Experimental results

[experimental] (NH4)(HSO4)(H2SO4) (mean, unprotonated O, H2SO4 tetrahedra, for S-O): bond length = 1.424 Å
[experimental] AlP (tetrahedrally coordinated structure, for Al-P): bond length = 2.36 Å
[experimental] V2O5 (bond to O shared by two V, for V-O): bond length = 1.8 Å
[experimental] P (black phosphorus, orthorhombic, bond between adjoining planes within a layer, for P-P): bond length = 2.244 Å
[experimental] HgSe (for Hg-Se): bond length = 2.634 Å
[experimental] In2CoS4 (Fd-3m, spinel, for In-S): bond length = 2.55 Å
[experimental] Ta6I14 (orthorhombic, to apex, within Ta6 octahedron, for Ta-Ta): bond length = 3.08 Å
[experimental] Bi1.8Ce0.2Mo3O12 (powder, ordered defect scheelite, Mo(3)-O(11) bond, for Mo-O): bond length = 1.88 Å
[experimental] Bi2Mo3O12 (powder, ordered defect scheelite, Mo(1)-O(4) bond, for Mo-O): bond length = 1.7 Å
[experimental] Na2ZrSi2O7 (P-1, triclinic, shortest of several distances, for Na-O): bond length = 2.24 Å
[experimental] MnMoO4 (shortest of several Mn-O distances, for Mn-O): bond length = 2.091 Å
[experimental] BN (hexagonal, for B-N): bond length = 1.44 Å